composition	linear thermal expansion coefficient (experimental) [10⁻⁶/K]
Co (β, 1200 K)	14.7
V2GeC (211 MAX phase, along c)	15.8
LiNbO3 (along a, 298 K)	15
Fe (Im-3m, bcc, 293 to 473 K)	12.3
NH4H2AsO4 (tetragonal, paraelectric, along c, 293 K)	2
Ti (>99% pure)	9
Se (polycrystal, 478 K)	45.2
TiB2 (hexagonal, 298 to 573 K)	6.6
Pu (C2/m, β, mean over phase range, on heating)	30
AlPO4 (α-berlinite, undoped, along c)	10.68
KMn0.9Co0.1F3 (cubic, from smoothed lattice parameters, 249.4 K)	16.4
Pu (Fddd, polycrystal, γ, mean over phase range)	33.3
Re (298 K)	6.2
SiC (ceramic, mean value, approximate, hot-pressed, temperature range not restated)	4.55
LaNb0.9As0.1O4 (C2/c, fergusonite, in dry Ar, 298 to 613 K)	13.9
BeO (1473 to 2273 K)	13.4
Si3N4 (ceramic, hot pressed)	3.28
MgAl2O4 (ceramic, 98.5% dense, 298 to 673 K)	8
Ta8ZrC9 (293 to 1773 K)	7.53
HgBr (along c, 300 K)	3.7
ZrO2 (P42/nmc, tetragonal)	12
RbBr (Fm-3m, NaCl structure, 298 K)	37.43
YVO4 (I41/amd, zircon, along a, 293 to 1293 K)	4
MgF2 (P42/mnm, rutile, in the basal plane, 883 K)	17.5